Values from experiment

Task: give the experimental result for MgS (Fm-3m, NaCl type).
Answer: zone-centre TO phonon 237 cm⁻¹

Task: give the experimental result for Mg2Si (Fm-3m, fluorite, infrared-active F1u mode).
Answer: zone-centre TO phonon 267 cm⁻¹

Q: What zone-centre TO phonon has been measured for ZnSe (approximate, undoped, 298 K)?
A: 205 cm⁻¹.

Q: What zone-centre TO phonon has been measured for BAs (F-43m, zincblende, 11B-dominated mode in natural-isotope BAs, no LO-TO splitting observed)?
A: 704 cm⁻¹.